Reported measurements

Task: give the experimental result for Bi12GeO20.
Answer: density 9.2 g/cm³

Q: What density has been measured for ZnFe2O4 (Fd-3m, franklinite, spinel, specific gravity of mineral)?
A: 5.3 g/cm³.

Q: What density has been measured for Mn3O4 (hausmannite)?
A: 4.9 g/cm³.

Q: What density has been measured for Ir (Fm-3m, fcc, 293 K)?
A: 22 g/cm³.

Task: give the experimental result for Cr (hydrogen removed, 99.5-99.7% Cr, direct determination, 298 K).
Answer: density 7.1 g/cm³

Q: What density has been measured for Pb0.9983Tl0.0017 (77 K)?
A: 12 g/cm³.

Task: give the experimental result for Li4SnS4 (orthorhombic).
Answer: density 2.6 g/cm³

Task: give the experimental result for Pb4Cu4Cl8O4(H2O)5 (cumengite, specific gravity, 291.85 K).
Answer: density 4.7 g/cm³

Q: What density has been measured for BeO (β, tetragonal, theoretical density of high-temperature phase)?
A: 2.7 g/cm³.

Task: give the experimental result for NH4Zn0.88Co0.12(BP2O8) (triclinic, calculated from X-ray cell).
Answer: density 2.7 g/cm³

Task: give the experimental result for U (α, 935 K).
Answer: density 18 g/cm³

Q: What density has been measured for Al2O3 (R-3c, ceramic, corundum, high alumina, >99.7% pure, 3.6 um grains)?
A: 4 g/cm³.

Task: give the experimental result for LiAl(PO4)(OH) (P-1, montebrasite, calculated from X-ray cell).
Answer: density 3 g/cm³

Q: What density has been measured for NaF (Fm-3m, halite type, X-ray density)?
A: 2.8 g/cm³.

Task: give the experimental result for Co.
Answer: density 8.8 g/cm³

Task: give the experimental result for TiSi2 (orthorhombic, pseudo-tetragonal).
Answer: density 3.9 g/cm³

Task: give the experimental result for BaSO4 (barite, approximate, from specific gravity).
Answer: density 4.5 g/cm³

Task: give the experimental result for MnS (β).
Answer: density 3.3 g/cm³

Q: What density has been measured for CaSO4(H2O)2 (gypsum, mineral specific gravity)?
A: 2.3 g/cm³.

Q: What density has been measured for Mg (from specific gravity)?
A: 1.7 g/cm³.

Q: What density has been measured for K3Cu(CN)4?
A: 2 g/cm³.

Task: give the experimental result for Cl2 (solid, 113 K).
Answer: density 2.1 g/cm³

Task: give the experimental result for CaSO4(H2O)2 (gypsum, 298 K).
Answer: density 2.3 g/cm³

Task: give the experimental result for KAlSi3O8 (orthoclase, specific gravity of natural crystal, 298 K).
Answer: density 2.6 g/cm³